Values from experiment

compound & method & melting point [°C] \\
\hline
TaC (Fm-3m, rock salt) & experiment & 3950 \\
Ca3Ti2O7 (incongruent) & experiment & 1750 \\
NaPO3 & experiment & 627 \\
Rb4CdCl6 (incongruent) & experiment & 510 \\
B (R-3m, β-rhombohedral) & experiment & 2090 \\
Mg2SiO4 (orthorhombic) & experiment & 1900 \\
Pu & experiment & 641 \\
MgFe2O4 (magnesioferrite) & experiment & 1750 \\
TaI5 (orthorhombic) & experiment & 496 \\
Ti (polycrystal, commercial purity, ASTM grade 1) & experiment & 1670 \\
CdLu2S4 (Fd-3m, spinel) & experiment & 1640 \\
TiC (Fm-3m, B1 (NaCl), MC_x) & experiment & 3070 \\
UO2 (Fm-3m, CaF2 type) & experiment & 2850 \\
K0.4Na0.6I (solid solution at melting minimum) & experiment & 586 \\
BaCl2 (β) & experiment & 963 \\
BaSiO3 (orthorhombic) & experiment & 1600 \\